{"formula": "GaAs (acceptor, for Li)", "source": "measured", "defect level above the valence band [eV]": 0.05}
{"formula": "Si (acceptor, binding energy, for In)", "source": "measured", "defect level above the valence band [eV]": 0.16}
{"formula": "GaAs (acceptor (-/0), substitutional on cation site, for V)", "source": "measured", "defect level above the valence band [eV]": 1.38}
{"formula": "GaAs (acceptor, complex center, for Si complex)", "source": "measured", "defect level above the valence band [eV]": 0.1}
{"formula": "Ge (acceptor, lower of two levels, for Fe)", "source": "measured", "defect level above the valence band [eV]": 0.34}
{"formula": "In0.53Ga0.47As (deep level attributed to Fe, for Fe)", "source": "measured", "defect level above the valence band [eV]": 0.41}
{"formula": "SiC (P63mc, 6H, acceptor, thermal activation energy, for B)", "source": "measured", "defect level above the valence band [eV]": 0.39}
{"formula": "GaP (acceptor, neutral to singly ionized, substitutional metal site, for Mn)", "source": "measured", "defect level above the valence band [eV]": 0.4}
{"formula": "Si (acceptor, X-center, for B-C pair)", "source": "measured", "defect level above the valence band [eV]": 0.0371}
{"formula": "Si (for Ni)", "source": "measured", "defect level above the valence band [eV]": 0.22}
{"formula": "GaN (acceptor, -/0 transition level, C on N site, for C)", "source": "measured", "defect level above the valence band [eV]": 0.916}
{"formula": "Ge (acceptor, ionization energy in p-type Ge, for Au)", "source": "measured", "defect level above the valence band [eV]": 0.16}
{"formula": "Ge (acceptor, for Cu)", "source": "measured", "defect level above the valence band [eV]": 0.04}
{"formula": "Ge (acceptor, upper of two levels, for vacancy-oxygen pair)", "source": "measured", "defect level above the valence band [eV]": 0.49}
{"formula": "Si (acceptor, X centre, for In-C complex)", "source": "measured", "defect level above the valence band [eV]": 0.111}
{"formula": "Si (acceptor, optical ionization energy, for B)", "source": "measured", "defect level above the valence band [eV]": 0.046}
{"formula": "Si (double donor, interstitial, for Nb)", "source": "measured", "defect level above the valence band [eV]": 0.18}
{"formula": "Ge (monovacancy, (0/-) charge transition, for Ge vacancy)", "source": "measured", "defect level above the valence band [eV]": 0.2}
{"formula": "Si (double donor, for Ta)", "source": "measured", "defect level above the valence band [eV]": 0.19}
{"formula": "Ge (acceptor, one of two deep levels, for Mn)", "source": "measured", "defect level above the valence band [eV]": 0.16}
{"formula": "Si (double donor, Al++/Al+, tetrahedral interstitial site, for Al interstitial)", "source": "measured", "defect level above the valence band [eV]": 0.17}
{"formula": "Ge (acceptor (-/0), substitutional, for Fe)", "source": "measured", "defect level above the valence band [eV]": 0.345}
{"formula": "Ge (for Zn)", "source": "measured", "defect level above the valence band [eV]": 0.03}
{"formula": "C (Fd-3m, diamond, acceptor, substitutional, for B)", "source": "measured", "defect level above the valence band [eV]": 0.382}
{"formula": "SiC (4H, deep donor, HK4 center, p-type sample, for carbon vacancy)", "source": "measured", "defect level above the valence band [eV]": 1.49}
{"formula": "Si (donor, for Au-Cr pair)", "source": "measured", "defect level above the valence band [eV]": 0.35}
{"formula": "GaAs (acceptor, for Cu)", "source": "measured", "defect level above the valence band [eV]": 0.24}
{"formula": "Si (Cr-related level, for Cr)", "source": "measured", "defect level above the valence band [eV]": 0.3}
{"formula": "Ge (single acceptor level of isolated vacancy, for vacancy)", "source": "measured", "defect level above the valence band [eV]": 0.2}
{"formula": "GaAs (acceptor, for Pb)", "source": "measured", "defect level above the valence band [eV]": 0.12}
{"formula": "SiC (acceptor, thermal ionization energy, first of three centers, for Al)", "source": "measured", "defect level above the valence band [eV]": 0.27}
{"formula": "C (diamond, acceptor, substitutional on C site, for B)", "source": "measured", "defect level above the valence band [eV]": 0.4}